In the laboratory, YBa1.7La0.3Cu2.7Ni0.3O7.15 (powder, orthorhombic, nominal oxygen content) shows a unit cell of a = 3.824 Å, b = 3.885 Å, c = 11.653 Å.
In the laboratory, LaAlO3 (Pm-3m, cubic perovskite) shows a unit cell of a = 3.791 Å.
In the laboratory, Lu0.016U0.984Be13 shows a unit cell of a = 10.254 Å.
According to lab measurements, Ho2Si2O7 (B-type (triclinic)) has a unit cell of a = 6.612 Å, b = 6.669 Å, c = 12.085 Å.
According to lab measurements, Ni (Fm-3m, fcc, 298 K) has a unit cell of a = 3.5 Å.
In the laboratory, TbSe (Fm-3m, NaCl type, 298 K) shows a unit cell of a = 5.744 Å.
According to lab measurements, Cr5O12 has a unit cell of c = 8.177 Å.
In the laboratory, WNi (δ, MoNi type) shows a unit cell of a = 7.76 Å, b = 12.48 Å, c = 7.1 Å.
According to lab measurements, Fe3Zn10 (I-43m, powder, gamma) has a unit cell of a = 9.015 Å.
In the laboratory, YB6 (Pm-3m, CaB6 type) shows a unit cell of a = 4.113 Å.
In the laboratory, Li5GeN3 shows a unit cell of a = 9.629 Å.
According to lab measurements, Mn (I-43m, α, vacuum-distilled Mn) has a unit cell of a = 8.894 Å.
In the laboratory, NaAlSi3O8 (low albite, natural, Ab98.5An0.5Or1, C-1 cell) shows a unit cell of a = 8.138 Å, b = 12.789 Å, c = 7.156 Å.
In the laboratory, SiO2 (low-cristobalite, tetragonal) shows a unit cell of a = 4.971 Å, c = 6.918 Å.
According to lab measurements, GaNi (Pm-3m) has a unit cell of a = 2.896 Å.
In the laboratory, Li2PdPb (cubic) shows a unit cell of a = 6.44 Å.
According to lab measurements, NiAl (simple cubic) has a unit cell of a = 2.88 Å.
According to lab measurements, Eu1.10Sr1.90Cu2O5.55 (orthorhombic) has a unit cell of a = 3.742 Å, b = 11.38 Å, c = 20.02 Å.
According to lab measurements, PuMn2 (Fd-3m, MgCu2 type) has a unit cell of a = 7.292 Å.
According to lab measurements, Xe (Fm-3m, fcc) has a unit cell of a = 6.18 Å.
In the laboratory, Fe2O3 (α, hematite) shows a unit cell of a = 5.036 Å, c = 13.749 Å.
According to lab measurements, Ca2FeO3.5 (layered brownmillerite) has a unit cell of a = 14.768 Å, b = 13.724 Å, c = 12.2 Å.
In the laboratory, CuO shows a unit cell of a = 4.68 Å, b = 3.42 Å, c = 5.13 Å.
According to lab measurements, Bi38ZnO60 (I23) has a unit cell of a = 10.194 Å.
In the laboratory, TcAl6 (MnAl6 type, Ccmm setting) shows a unit cell of a = 6.58 Å, b = 7.63 Å, c = 9 Å.
According to lab measurements, Cu7Hg6 (I-43m, kolymite) has a unit cell of a = 9.418 Å.
In the laboratory, HfC0.99 shows a unit cell of a = 4.64 Å.
In the laboratory, C9GaCl3.3 (stage 1 graphite intercalation compound, c-axis identity period (layer repeat)) shows a unit cell of c = 9.56 Å.
According to lab measurements, BeI2 (β', body-centred orthorhombic, phase formed at 290-370 C) has a unit cell of a = 18 Å, b = 16.69 Å, c = 11.43 Å.
In the laboratory, CsInSnSe4 (orthorhombic) shows a unit cell of a = 18.665 Å.
According to lab measurements, K2CsSc(PO4)2 (P-3m1, glaserite type) has a unit cell of a = 5.484 Å, c = 7.916 Å.
In the laboratory, HgIn2Se4 (tetragonal) shows a unit cell of c = 11.78 Å.